Laboratory data

## Sc2O3 (at 589 nm)
Measured results
refractive index: 1.994

## Al2PO4(OH)3 (at 589 nm, least principal value)
Measured results
refractive index: 1.575

## TiO2 (I41/amd, film, at 500 nm, anatase, polycrystalline film)
Measured results
refractive index: 2.66

## TiO2 (P42/mnm, at 532 nm, rutile, bulk, in the basal plane, 298 K)
Measured results
refractive index: 2.6